Laboratory data

MgSiO3 by measurement -> heat of fusion 75 kJ/mol
Sb (grey) by measurement -> heat of fusion 20 kJ/mol
HI by measurement -> heat of fusion 2.8 kJ/mol
Nd by measurement -> heat of fusion 6.8 kJ/mol
SnCl2 by measurement -> heat of fusion 12 kJ/mol
Tm (α) by measurement -> heat of fusion 17 kJ/mol
Ga (orthorhombic) by measurement -> heat of fusion 5.6 kJ/mol
N2 (high-temperature form) by measurement -> heat of fusion 0.72 kJ/mol
Fe (Im-3m, bcc) by measurement -> heat of fusion 14 kJ/mol
AgNO3 by measurement -> heat of fusion 12 kJ/mol
MnSiO3 by measurement -> heat of fusion 67 kJ/mol
MnCl2 (re-evaluation of measured enthalpy-temperature curves) by measurement -> heat of fusion 38 kJ/mol
UO2 by measurement -> heat of fusion 70 kJ/mol
NaCl by measurement -> heat of fusion 29 kJ/mol
MoCl4 by measurement -> heat of fusion 17 kJ/mol
TiO2 (P42/mnm, rutile) by measurement -> heat of fusion 65 kJ/mol
MoF6 by measurement -> heat of fusion 4.4 kJ/mol
Mn3O4 by measurement -> heat of fusion 128 kJ/mol
Mg (hcp) by measurement -> heat of fusion 8.5 kJ/mol
CaB4O7 by measurement -> heat of fusion 113 kJ/mol
LiOH by measurement -> heat of fusion 21 kJ/mol
CuCl by measurement -> heat of fusion 11 kJ/mol
BeO (hexagonal) by measurement -> heat of fusion 71 kJ/mol
InCl3 (monoclinic) by measurement -> heat of fusion 27 kJ/mol
TeCl4 by measurement -> heat of fusion 19 kJ/mol
K2CO3 (hexagonal) by measurement -> heat of fusion 28 kJ/mol
CaSiO3 (pseudowollastonite) by measurement -> heat of fusion 57 kJ/mol
TaCl5 by measurement -> heat of fusion 35 kJ/mol
Ar (solid, at triple point) by measurement -> heat of fusion 1.2 kJ/mol
MnS (Fm-3m, alabandite (B1)) by measurement -> heat of fusion 26 kJ/mol
Al by measurement -> heat of fusion 10 kJ/mol
Zn by measurement -> heat of fusion 7.2 kJ/mol